Measured properties

As measured, TiO2 (ceramic, 2% porosity, 800 K) is found to have a thermal conductivity of 3.94 W/(m K).
As measured, Mn (83 K) is found to have a thermal conductivity of 4.982 W/(m K).
Au was studied experimentally, and its thermal conductivity equals 315.5 W/(m K).
As measured, MgO is found to have a thermal conductivity of 44 W/(m K).
Ru (500 K) was studied experimentally, and its thermal conductivity equals 113 W/(m K).
As measured, MgAl2O4 (Fd-3m, spinel, natural crystal, 200 K) is found to have a thermal conductivity of 37.5 W/(m K).
W (Im-3m, bcc, 293 K) was studied experimentally, and its thermal conductivity equals 155 W/(m K).
MgCO3 (magnesite, 293 K) was studied experimentally, and its thermal conductivity equals 5.84 W/(m K).